Eu10(PO4)6Cl2 (P63/m, apatite) by measurement -> unit cell a = 9.866 Å, c = 7.187 Å